Experimental results

compound	Seebeck coefficient (lab-measured) [μV/K]
Ba8Ga16Ge30 (3.1e+20 carriers per cm³, clathrate, 300 K)	-66
Fe (273 K)	17
CeFe4Sb12 (Im-3, polycrystal, 5.5e+21 carriers per cm³, filled skutterudite, p-type, 98% dense, 298 K)	59
Cd1.2Zn1.8As2 (1.1e+16 carriers per cm³)	-820
Pt (600 K)	-11
Zn4Sb3 (polycrystal, β, approximate peak value, semimetal, 675 K)	200
Pt (273 K)	-4.2
Ce (500 K)	5.2